As measured, Ba3(B3O6)2 (R3c, β) is found to have a unit cell of a = 12.532 Å.
As measured, PbNb3S6 (hexagonal Pb1/3NbS2 intercalate) is found to have a unit cell of a = 5.792 Å.
As measured, NiP2 (monoclinic, NiP2 type, annealed at 700 C, with Ni5P4) is found to have a unit cell of b = 5.615 Å.
Pd3Zr (hP16) was studied experimentally, and its unit cell equals a = 5.61 Å.
MnSiO3 (rhodonite, triclinic) was studied experimentally, and its unit cell equals a = 7.682 Å, b = 11.818 Å, c = 6.707 Å.
CaSO4(H2O)0.5 (H4_7, monoclinic) was studied experimentally, and its unit cell equals a = 11.94 Å, c = 12.7 Å.
As measured, WP2 (MoP2 type) is found to have a unit cell of a = 3.166 Å, b = 11.161 Å, c = 4.973 Å.
As measured, Cs0.35V3O7 (P63/m) is found to have a unit cell of a = 9.88 Å, c = 3.605 Å.
As measured, La (Im-3m, γ, bcc, high-temperature phase, above 861 C) is found to have a unit cell of a = 4.26 Å.
DyNi5Ge3 (YNi5Si3 type) was studied experimentally, and its unit cell equals a = 19.065 Å, b = 3.864 Å, c = 6.787 Å.
As measured, EuGe (CrB type) is found to have a unit cell of b = 11.194 Å.
As measured, ZnO (Fm-3m, rock-salt (NaCl), metastable, retained after pressure release) is found to have a unit cell of a = 4.28 Å.
Ca10(PO4)6(OH)2 (hydroxyapatite, synthesised at 300 C, with monetite and fluid) was studied experimentally, and its unit cell equals a = 9.419 Å, c = 6.881 Å.
Cs (bcc) was studied experimentally, and its unit cell equals a = 6.062 Å.
PdGeF6 (R-3, LiSbF6 type) was studied experimentally, and its unit cell equals a = 5.02 Å, c = 14.13 Å.
Ti3Li2MnO8 (ordered spinel) was studied experimentally, and its unit cell equals a = 8.44 Å.
OsO2 (P42/mnm, rutile type) was studied experimentally, and its unit cell equals a = 4.519 Å, c = 3.196 Å.
As measured, Ta3B2 (P4/mbm, U3Si2 type) is found to have a unit cell of a = 6.184 Å.
Cs2AgAuCl6 (K7_6) was studied experimentally, and its unit cell equals a = 7.39 Å, c = 11.03 Å.
As measured, BaGeSe3 (orthorhombic) is found to have a unit cell of a = 7.02 Å, b = 14.13 Å, c = 6.05 Å.
K0.71Na0.28Al0.99Si3.01O8 (I4/m, polycrystal, hollandite (liebermannite), recovered from high pressure, in multiphase aggregate) was studied experimentally, and its unit cell equals a = 9.321 Å, c = 2.719 Å.
As measured, DyS (Fm-3m, NaCl type, 298 K) is found to have a unit cell of a = 5.489 Å.
Ni(H2O)4((VO)(PO4))2 (I4/mmm) was studied experimentally, and its unit cell equals a = 6.251 Å, c = 13.338 Å.
As measured, CaGa2P2 (hexagonal, 200 K) is found to have a unit cell of a = 3.824 Å, c = 16.393 Å.